| composition | unit cell, measured |
|---|---|
| KGd(WO4)2 | b = 10.43 Å, c = 7.6 Å |
| Ho5Rh3 (P63/mcm, Mn5Si3 type) | a = 8.1 Å, c = 6.337 Å |
| Sr2CaCu2O6 (I4/mmm) | a = 3.86 Å, c = 20.4 Å |
| S (cycloheptasulfur (S7), 193 K) | a = 21.77 Å, b = 20.97 Å, c = 6.09 Å |
| K4SrU3O12 (Im-3m, B-site ordered perovskite) | a = 8.582 Å |
| Sc2Gd3S7 (monoclinic Y5S7 type) | a = 12.41 Å, b = 3.74 Å, c = 11.37 Å |
| Ag2PbGeS4 (orthorhombic) | c = 6.77 Å |
| Yb2Pd2O7 (Fd-3m, pyrochlore) | a = 10.049 Å |
| Sr7Al12O25 (300 K) | a = 17.91 Å, c = 7.16 Å |
| La0.7Sr0.3MnO3 (film, pseudocubic, out-of-plane, 600 A film strained on (100) LaAlO3) | c = 3.939 Å |
| Be13Zr (Fm-3c, D2_3) | a = 10.044 Å |
| CoTe2 (marcasite) | a = 5.312 Å, b = 6.311 Å, c = 3.889 Å |
| Ba0.6Dy0.4CoO3 (powder, orthorhombic, nominal oxygen content) | a = 5.52 Å, b = 5.49 Å, c = 7.55 Å |
| NaEr(SO4)2(H2O) (powder, hexagonal) | a = 6.81 Å |
| SrSi2O2N2 | a = 7.08 Å, b = 7.231 Å, c = 7.255 Å |
| Dy3Ni13B2 (P6/mmm, 298 K) | c = 10.906 Å |
| Ti (P63/mmc, hcp (α), 293 K) | a = 2.95 Å, c = 4.68 Å |
| TlNO3 (CsCl type, high-temperature form, above 150 C) | a = 4.31 Å |
| AgBr (Fm-3m, rock salt, 298 K) | a = 5.755 Å |
| Ti3SiC2 (P63/mmc) | a = 3.06 Å, c = 17.69 Å |
| LuGaFeO4 (R-3m, (1,1)-type) | a = 3.43 Å, c = 25.31 Å |
| Fe2O3 (maghemite (γ), 298 K) | a = 8.34 Å |
| CeGaO3 (perovskite, cubic or pseudocubic cell) | a = 3.879 Å |
| H2Si2O5 (orthorhombic, Ibm2) | a = 6.12 Å, b = 15.4 Å, c = 4.96 Å |